{"formula": "La (for La-La)", "source": "measured", "bond length [Å]": 3.74}
{"formula": "W6Cl18 (approximate, within W6 cluster, for W-W)", "source": "measured", "bond length [Å]": 2.9}
{"formula": "PrBa2Cu3O7 (Pmmm, orthorhombic, Cu(2)-O(2) in-plane bond, for Cu-O)", "source": "measured", "bond length [Å]": 1.967}
{"formula": "BaTi0.94Ce0.06O3 (for Ba-O)", "source": "measured", "bond length [Å]": 2.852}
{"formula": "KSn2(PO4)3 (R-3, NASICON type, K1 site, shortest, for K-O, 298 K)", "source": "measured", "bond length [Å]": 2.695}
{"formula": "Si3N4 (Fd-3m, γ (cubic spinel), Si(1)-N, tetrahedral site, for Si-N)", "source": "measured", "bond length [Å]": 1.786}
{"formula": "Fe5(PO3OH)2(PO4)2(H2O)4 (hureaulite, mean over P(2)O4 tetrahedron, for P-O)", "source": "measured", "bond length [Å]": 1.543}
{"formula": "Ga2O3 (β, tetrahedral Ga, for Ga-O)", "source": "measured", "bond length [Å]": 1.83}
{"formula": "Na0.6VSe2 (R3m, type I, Na0.55TiS2 type, for V-Se, 300 K)", "source": "measured", "bond length [Å]": 2.52}
{"formula": "CuGaTe2 (I-42d, chalcopyrite, for Cu-Te)", "source": "measured", "bond length [Å]": 2.62}
{"formula": "K2ReOCl5 (halogen trans to halogen, for Re-Cl)", "source": "measured", "bond length [Å]": 2.39}
{"formula": "Cu5(PO4)2O2 (grand mean over phosphate tetrahedra, for P-O)", "source": "measured", "bond length [Å]": 1.538}
{"formula": "Cs3O (P63/mcm, for Cs-O)", "source": "measured", "bond length [Å]": 2.86}
{"formula": "VO2 (ordinary low-temperature insulating form, distorted rutile, short V-V distance in alternating pairs, for V-V)", "source": "measured", "bond length [Å]": 2.62}
{"formula": "SiCl4 (intramolecular bond in molecular crystal, for Si-Cl)", "source": "measured", "bond length [Å]": 2.008}
{"formula": "ReSeTe (within tetrahedral Re4 cluster, for Re-Re)", "source": "measured", "bond length [Å]": 2.785}
{"formula": "CaMg(CO3)2 (R-3, dolomite, ordered, untreated, for Mg-O)", "source": "measured", "bond length [Å]": 2.0839}
{"formula": "LiGe2N3 (LiSi2N3 type, orthorhombic, average, for Li-N)", "source": "measured", "bond length [Å]": 2.19}
{"formula": "Au (fcc, for Au-Au, 676 K)", "source": "measured", "bond length [Å]": 2.897}
{"formula": "S (P21/c, β, monoclinic, mean, ordered S8 rings, for S-S)", "source": "measured", "bond length [Å]": 2.0412}
{"formula": "Be (for Be-Be, 298 K)", "source": "measured", "bond length [Å]": 2.226}
{"formula": "Cs2CuBr4 (Pnma, shortest in distorted tetrahedron, for Cu-Br)", "source": "measured", "bond length [Å]": 2.35}
{"formula": "Nb (Im-3m, bcc (A2), for Nb-Nb, 298 K)", "source": "measured", "bond length [Å]": 2.864}
{"formula": "Eu1.90Ce0.10Cu0.99Ni0.01O4 (I4/mmm, ceramic, T' structure, for Cu-O)", "source": "measured", "bond length [Å]": 1.9523}
{"formula": "SiO2 (tetrahedral network, for Si-O)", "source": "measured", "bond length [Å]": 1.62}
{"formula": "CsCl (Fm-3m, film, rock-salt, deposited from vapor on cleavage surfaces, for Cs-Cl)", "source": "measured", "bond length [Å]": 3.47}
{"formula": "K2Te (antifluorite, for K-Te)", "source": "measured", "bond length [Å]": 3.53}
{"formula": "NaI (for Na-I, 298 K)", "source": "measured", "bond length [Å]": 3.231}
{"formula": "BNS2Cl6 (P21/c, S2-N bond in cation, for S-N)", "source": "measured", "bond length [Å]": 1.537}
{"formula": "Kr (solid, for Kr-Kr)", "source": "measured", "bond length [Å]": 4}
{"formula": "K2Zr(PO4)2 (P-3, for Zr-O)", "source": "measured", "bond length [Å]": 2.07}
{"formula": "CsI (Fm-3m, film, rock-salt, vapour-deposited on a cleavage surface, for Cs-I)", "source": "measured", "bond length [Å]": 3.83}